Measured properties

Task: give the experimental result for Al0.527Ni0.473 (polycrystal, for Co, 1323 to 1623 K).
Answer: activation energy of diffusion 56.6 kcal/mol

Q: What activation energy of diffusion has been measured for Ni (for H, 653 to 1259 K)?
A: 8.6 kcal/mol.

Task: give the experimental result for Fe (Fm-3m, polycrystal, γ, for Cu, 1073 to 1473 K).
Answer: activation energy of diffusion 61 kcal/mol

Q: What activation energy of diffusion has been measured for SiO2 (amorphous, for H2O)?
A: 11.3 kcal/mol.

Task: give the experimental result for Li (polycrystal, for Sb, 414 to 449 K).
Answer: activation energy of diffusion 41.5 kcal/mol

Task: give the experimental result for Co (polycrystal, paramagnetic, for Ni, 1465 to 1570 K).
Answer: activation energy of diffusion 60.2 kcal/mol

Q: What activation energy of diffusion has been measured for Zr0.85Ca0.15O1.85 (polycrystal, for Ca)?
A: 98.8 kcal/mol.

Q: What activation energy of diffusion has been measured for Zr (polycrystal, β, for C, 1173 to 1533 K)?
A: 26.7 kcal/mol.

Q: What activation energy of diffusion has been measured for Ti (polycrystal, β, for U)?
A: 29.3 kcal/mol.

Q: What activation energy of diffusion has been measured for Ce (polycrystal, γ, for Fe)?
A: 11.9 kcal/mol.

Task: give the experimental result for Cu0.13Ni0.87 (polycrystal, for Cu, 1323 to 1633 K).
Answer: activation energy of diffusion 63 kcal/mol

Q: What activation energy of diffusion has been measured for W (0.04% Fe, for Fe, 2200 to 2800 K)?
A: 140 kcal/mol.

Task: give the experimental result for Ti (polycrystal, beta, low-energy term of two-exponential fit, for Mn, 1173 to 1873 K).
Answer: activation energy of diffusion 33.7 kcal/mol

Q: What activation energy of diffusion has been measured for Cu2O (polycrystal, for In, 1053 to 1323 K)?
A: 24.8 kcal/mol.

Task: give the experimental result for Zn (P63/mmc, hcp, average of parallel and perpendicular to c, for Zn).
Answer: activation energy of diffusion 23 kcal/mol

Q: What activation energy of diffusion has been measured for Pt (fcc, 13.9 at% Cu, for Cu, 1314 to 1674 K)?
A: 55.7 kcal/mol.

Task: give the experimental result for Ag0.9013Pd0.0987 (for Ag, 988 to 1215 K).
Answer: activation energy of diffusion 43.7 kcal/mol

Q: What activation energy of diffusion has been measured for Ag0.65Au0.35 (for Ag, 903 to 1283 K)?
A: 43.54 kcal/mol.

Q: What activation energy of diffusion has been measured for Zr (α, for O, 923 to 1773 K)?
A: 54.7 kcal/mol.

Q: What activation energy of diffusion has been measured for Au (for Au)?
A: 42.26 kcal/mol.

Q: What activation energy of diffusion has been measured for Ge (for Zn)?
A: 64.4 kcal/mol.

Q: What activation energy of diffusion has been measured for Se (polycrystal, for Fe, 313 to 373 K)?
A: 8.9 kcal/mol.

Task: give the experimental result for Au0.83Ag0.17 (110Ag tracer, for Ag, 923 to 1283 K).
Answer: activation energy of diffusion 41.02 kcal/mol

Task: give the experimental result for Nb0.54Ti0.46 (polycrystal, for Nb, 1473 to 2073 K).
Answer: activation energy of diffusion 64 kcal/mol